Experimental results

formula	linear thermal expansion coefficient (measured) [10⁻⁶/K]
Ti (polycrystal, commercial-purity titanium VT-1)	8.3
Zn (in the basal plane, 4 K)	-0.003
(Sm0.2Eu0.2Tb0.2Dy0.2Lu0.2)2Zr2O7 (1273 K)	10.5
HfMo2O8 (powder, monoclinic (β), along b)	15.6